Reported measurements

ZrSe3 (P21/m, ZrSe3 type, variant A, for Se-Se) by measurement -> bond length 2.34 Å
ZnS (four-coordinate Zn, for Zn-S) by measurement -> bond length 2.34 Å
Co2SiO4 (olivine, mean over SiO4 tetrahedron, for Si-O) by measurement -> bond length 1.636 Å
IF4Sb2F11 (monoclinic, axial F in IF4 cation, for I-F) by measurement -> bond length 1.84 Å
BaIrO3 (C2/c, powder, 6H, Ir2-Ir2 within face-sharing dimer, for Ir-Ir) by measurement -> bond length 2.71 Å
Pu5Rh3 (P4/ncc, Pu5Rh3 type, for Rh-Rh) by measurement -> bond length 3.01 Å
ZnF2(Pb5(CrO4)3SiO4)2 (P-1, hemihedrite, shortest at Pb(2), to O(14), for Pb-O) by measurement -> bond length 2.35 Å
NaV2O5 (V2-O3 bond, for V-O) by measurement -> bond length 1.69 Å
CsCl (crystal at melting point, for Cs-Cl) by measurement -> bond length 3.57 Å
Ce (Fm-3m, high-density fcc (A1), for Ce-Ce, 80 K) by measurement -> bond length 3.41 Å
EuB6 (Pm-3m, within B6 octahedron, for B-B) by measurement -> bond length 1.7596 Å
CuCl (γ, for Cu-Cl) by measurement -> bond length 2.341 Å
Cs2Mo6S6 (P63/m, powder, Tl2Mo6Se6 type, shortest of the cation-chalcogen distances, for Cs-S) by measurement -> bond length 3.47 Å
K2Cr2O7 (P-1, terminal O, average, for Cr-O) by measurement -> bond length 1.629 Å
PbBi2S4 (galenobismuthite, shortest Bi-S distance, for Bi-S) by measurement -> bond length 2.63 Å
MgI2 (6-coordinated, for Mg-I) by measurement -> bond length 2.94 Å